Reported measurements

When Ni (chemical diffusion, 0-16.5 at.% V, for V, 1373 to 1573 K) is measured, the activation energy of diffusion is 248 kJ/mol.